Laboratory data

When C (Fd-3m, film, diamond, donor, phosphorus-related, for P) is measured, the defect level below the conduction band is 630 meV.

When Si (donor, substitutional, at liquid-helium temperature, for P) is measured, the defect level below the conduction band is 45.3 meV.

Researchers measured ZnO (shallow donor, approximate thermal activation energy, for H) and found that its defect level below the conduction band is 35 meV.

Researchers measured Ge (donor, interstitial, for Li) and found that its defect level below the conduction band is 9.89 meV.

Researchers measured SiC (donor, cubic site, for P) and found that its defect level below the conduction band is 120 meV.

When CdTe (donor, Te site, tentative assignment, for F) is measured, the defect level below the conduction band is 13.71 meV.

When AlN (donor, for Si) is measured, the defect level below the conduction band is 62 meV.

Researchers measured Si (donor, ground state 1s(A1), for As) and found that its defect level below the conduction band is 53.76 meV.

When Cd0.85Mn0.15Te (film, donor, x and value approximate, for In) is measured, the defect level below the conduction band is 130 meV.

When Si (donor, ground state ionisation energy, for Sb) is measured, the defect level below the conduction band is 43 meV.

Researchers measured CdS (donor, for In) and found that its defect level below the conduction band is 33.8 meV.

When GaN (film, donor, residual impurity, for O) is measured, the defect level below the conduction band is 33.2 meV.

Researchers measured SiC (P63mc, 6H, donor, C site, cubic site, for N) and found that its defect level below the conduction band is 137 meV.

When SiC (P63mc, 6H, donor, cubic (k1) carbon site, for N) is measured, the defect level below the conduction band is 137.6 meV.

Researchers measured Ga2O3 (C2/m, β, donor, Si concentration 1.4e17 cm-3, for Si) and found that its defect level below the conduction band is 31 meV.

Researchers measured Si (double donor, +/2+, for thermal donor E) and found that its defect level below the conduction band is 133.1 meV.

When Si (donor, ground state 1s(A1), for P) is measured, the defect level below the conduction band is 45.5 meV.

When Si (Fd-3m, diamond structure, donor, substitutional, for Sb) is measured, the defect level below the conduction band is 39 meV.

Researchers measured Si (donor, 1s ground state, for As) and found that its defect level below the conduction band is 53.7 meV.

Researchers measured SiC (P63mc, 4H, donor, N-doped 6e16 cm-3, for N, 298 K) and found that its defect level below the conduction band is 33 meV.

Researchers measured Si (donor, ground state 1S (lowest valley-orbit level), for As) and found that its defect level below the conduction band is 53.7 meV.

Researchers measured Ga2O3 (β, acceptor, semi-insulating Fe-doped, charge neutrality fit above 400 K, for Fe) and found that its defect level below the conduction band is 860 meV.

When Si (donor, 1s(A1) ground state, for Sb) is measured, the defect level below the conduction band is 42.68 meV.

Researchers measured Si (donor, ground state 1S (lowest valley-orbit level), for Sb) and found that its defect level below the conduction band is 42.7 meV.

When ZnO (donor, bond-centred H, for H) is measured, the defect level below the conduction band is 53 meV.

When SiC (F-43m, 3C, donor, k site, for N) is measured, the defect level below the conduction band is 54 meV.

Researchers measured SiC (P63mc, 6H, donor, hexagonal site, for N) and found that its defect level below the conduction band is 81 meV.

Researchers measured Ge (substitutional donor, for As) and found that its defect level below the conduction band is 14.04 meV.

Researchers measured Si (double donor, first ionisation (0/+), substitutional, for Te) and found that its defect level below the conduction band is 200 meV.

Researchers measured Ga2O3 (C2/m, β, donor, donor density 1.43e17 cm-3, CZ bulk, for Si) and found that its defect level below the conduction band is 28.5 meV.

When GaN (film, shallow donor, 4/3 of measured 1s to n=2 separation, for Si, 15 K) is measured, the defect level below the conduction band is 28.8 meV.

When SiC (6H, donor, hexagonal site, for N) is measured, the defect level below the conduction band is 85 meV.